{"formula": "La3Ga5SiO14 (langasite)", "source": "experimental", "elastic constant C14 [GPa]": 14.38}
{"formula": "SiO2 (α-quartz, just below alpha-beta transition, 843 K)", "source": "experimental", "elastic constant C14 [GPa]": -13.4}
{"formula": "V2O3 (trigonal, 293 K)", "source": "experimental", "elastic constant C14 [GPa]": 15}
{"formula": "La3Ga5.5Ta0.5O14 (langasite type)", "source": "experimental", "elastic constant C14 [GPa]": 13.51}
{"formula": "Fe2O3 (hematite, natural crystal, slightly imperfect)", "source": "experimental", "elastic constant C14 [GPa]": -12.7}
{"formula": "SiO2 (quartz, left-hand quartz, crystal axes)", "source": "experimental", "elastic constant C14 [GPa]": -17.91}
{"formula": "SiO2 (α-quartz, 298 K)", "source": "experimental", "elastic constant C14 [GPa]": -17.8}
{"formula": "LiTaO3 (298 K)", "source": "experimental", "elastic constant C14 [GPa]": -10.4}
{"formula": "SiO2 (α-quartz, 293 K)", "source": "experimental", "elastic constant C14 [GPa]": -18.05}
{"formula": "Se (trigonal, absolute value)", "source": "experimental", "elastic constant C14 [GPa]": 6.2}
{"formula": "LiNbO3 (R3c)", "source": "experimental", "elastic constant C14 [GPa]": 9}
{"formula": "LiTaO3 (trigonal, constant electric field)", "source": "experimental", "elastic constant C14 [GPa]": -11}